As measured, CdS (hexagonal 6mm) is found to have a piezoelectric coefficient e31 of -0.24 C/m².
As measured, BaTiO3 (ceramic, poled ceramic, not single crystal) is found to have a piezoelectric coefficient e31 of -4.3 C/m².
As measured, ZnS (P63mc, wurtzite) is found to have a piezoelectric coefficient e31 of -0.054 C/m².
As measured, PbMn0.02Nb0.04Zr0.423Ti0.517O3 (film, tetragonal perovskite, effective transverse coefficient, c-axis single-crystal film on MgO) is found to have a piezoelectric coefficient e31 of -11.2 C/m².
As measured, KNbO3 (orthorhombic perovskite, polar axis c, 295 K) is found to have a piezoelectric coefficient e31 of 2.46 C/m².
As measured, (Pb0.94Sr0.06)(Ti0.47Zr0.53)O3 (ceramic, poled, derived from measured d and compliances, 298 K) is found to have a piezoelectric coefficient e31 of -5.2 C/m².
As measured, PbTiO3 (tetragonal) is found to have a piezoelectric coefficient e31 of 2.1 C/m².
As measured, BaTiO3 (ceramic, poled ceramic) is found to have a piezoelectric coefficient e31 of -4.35 C/m².
As measured, ZnO (bulk) is found to have a piezoelectric coefficient e31 of -0.57 C/m².
As measured, BaTiO3 (tetragonal) is found to have a piezoelectric coefficient e31 of -2.65 C/m².
ZnO (film, c-axis-oriented sputtered film on Al2O3, effective constants) was studied experimentally, and its piezoelectric coefficient e31 equals -0.51 C/m².
GaN (P63mc, wurtzite) was studied experimentally, and its piezoelectric coefficient e31 equals -0.33 C/m².
AlN was studied experimentally, and its piezoelectric coefficient e31 equals -0.58 C/m².
Pb(Zr0.48Ti0.52)O3 (film, effective thin-film e31,f; on MgO) was studied experimentally, and its piezoelectric coefficient e31 equals -3.98 C/m².
As measured, LiTaO3 is found to have a piezoelectric coefficient e31 of -0.1 C/m².
As measured, LiNbO3 is found to have a piezoelectric coefficient e31 of 0.53 C/m².